Measured properties

As measured, Li2Pd3B (P4332, filled β-Mn type) is found to have a unit cell of a = 6.75 Å.
PtMg (P213, B20) was studied experimentally, and its unit cell equals a = 4.86 Å.
As measured, ThSi (FeB type (B27)) is found to have a unit cell of a = 7.88 Å, b = 4.15 Å, c = 5.89 Å.
As measured, Cu4PbBiFeS6 (miharaite) is found to have a unit cell of c = 3.88 Å.
Cu (film, in cold-sprayed Cu-Zn coating, 360 C air) was studied experimentally, and its unit cell equals a = 3.62 Å.
As measured, Y6Cu8Ge8 (Gd6Cu8Ge8 type) is found to have a unit cell of a = 13.92 Å, b = 6.65 Å, c = 4.19 Å.
Mn1.08Bi (P63/mmc, quenched high-temperature phase, hexagonal cell) was studied experimentally, and its unit cell equals a = 4.34 Å, c = 5.97 Å.
As measured, Pr1.112Fe4B4 (rare-earth sublattice subcell of composite structure, 298 K) is found to have a unit cell of c = 3.5 Å.
CuGaTe2 (I-42d, chalcopyrite, 300 K) was studied experimentally, and its unit cell equals a = 6 Å.
La0.82Sr0.18MnO3 (powder, orthorhombic perovskite, Pbnm setting, 298 K) was studied experimentally, and its unit cell equals a = 5.54 Å, b = 5.5 Å, c = 7.79 Å.
La (Im-3m, γ (bcc), high-temperature phase, stable above 868 C) was studied experimentally, and its unit cell equals a = 4.26 Å.
Ga3Cs (I-4m2, Ga3Rb type) was studied experimentally, and its unit cell equals c = 15.29 Å.
BiCo2BP2O10 was studied experimentally, and its unit cell equals a = 5.08 Å, b = 11.29 Å, c = 6.4 Å.
As measured, Ca10(PO4)6CO3(H2O) (P63/m, carbonate-apatite, 298 K) is found to have a unit cell of a = 9.44 Å, c = 6.88 Å.
Ca2ZnSi2O7 (P-421m, hardystonite) was studied experimentally, and its unit cell equals a = 7.82 Å, c = 5.01 Å.
CaCl2 was studied experimentally, and its unit cell equals a = 6.24 Å, b = 6.43 Å.
As measured, Eu0.93Fe4Sb12 (Im-3, skutterudite) is found to have a unit cell of a = 9.17 Å.
As measured, Nb0.2Re0.2Zr0.2Hf0.2Ti0.2 (powder, bcc, nominal composition; EDX gives Nb0.21Re0.16Zr0.20Hf0.23Ti0.20, 298 K) is found to have a unit cell of a = 3.38 Å.
Hg2Zn2F6S (Fd-3m, pyrochlore) was studied experimentally, and its unit cell equals a = 10.78 Å.
Ta2N (hexagonal) was studied experimentally, and its unit cell equals a = 3.07 Å.
Ca(Sr0.5W0.5)O3 ((NH4)3FeF6 type) was studied experimentally, and its unit cell equals a = 8.1 Å.
Sn (I41/amd, β, white, tetragonal) was studied experimentally, and its unit cell equals a = 5.81 Å, c = 3.16 Å.
As measured, DyB100 (cubic) is found to have a unit cell of a = 23.44 Å.
As measured, Ce4Pt12Sn25 (cubic) is found to have a unit cell of a = 12.38 Å.
P4S9 was studied experimentally, and its unit cell equals a = 8.55 Å, b = 12.63 Å, c = 12.45 Å.
Nb3Au (Pm-3n, A15, arc-melted, annealed in vacuum 1 week at 1400 C) was studied experimentally, and its unit cell equals a = 5.2 Å.
Cd(OH)Cl (P63mc, Cd(OH)Cl type (C27)) was studied experimentally, and its unit cell equals c = 10.23 Å.
K2SrNi(NO2)6 was studied experimentally, and its unit cell equals a = 10.49 Å.
FeSi (P213, cubic) was studied experimentally, and its unit cell equals a = 4.49 Å.
As measured, NiBi (P63/mmc, NiAs type) is found to have a unit cell of a = 4.07 Å, c = 5.35 Å.
Yb2RuH6 (powder, Ca2RuH6 type) was studied experimentally, and its unit cell equals a = 7.25 Å.
Fe0.945Ni0.055 (kamacite, meteoritic, average composition, minor Co and Ge) was studied experimentally, and its unit cell equals a = 2.87 Å.